Researchers measured SiO2 (β1 tridymite, mean from 25 °C, range spans phase transition, 298 to 436 K) and found that its linear thermal expansion coefficient is 27.5 10⁻⁶/K.

Researchers measured LiBr (Fm-3m, rocksalt, 293 K) and found that its linear thermal expansion coefficient is 49.5 10⁻⁶/K.

When Mn (α, 293 K) is measured, the linear thermal expansion coefficient is 21.7 10⁻⁶/K.

When Ta2N (porosity 5.4%, 293 to 1273 K) is measured, the linear thermal expansion coefficient is 5.2 10⁻⁶/K.

When Al2O3 (α (corundum), 298 to 1473 K) is measured, the linear thermal expansion coefficient is 9.5 10⁻⁶/K.

When AgCl (284.7 K) is measured, the linear thermal expansion coefficient is 29.5 10⁻⁶/K.

Researchers measured CaO (ceramic, mean up to the stated temperature) and found that its linear thermal expansion coefficient is 11.8 10⁻⁶/K.

Researchers measured Zr (P63/mmc, α, hcp (A3), Hf content below 0.01%, along c, 293 K) and found that its linear thermal expansion coefficient is 6.389 10⁻⁶/K.